compound & method & activation energy of diffusion [kJ/mol] \\
\hline
Fe (Im-3m, polycrystal, α, for Cr, 1070 to 1150 K) & experiment & 251 \\
Fe (Fm-3m, γ (fcc), for Fe, 1333 to 1663 K) & experiment & 269 \\